{"formula": "FeSi2 (film, β, approximate, nanocrystalline sputtered 500 nm film)", "source": "experimental", "nanoindentation hardness [GPa]": 10}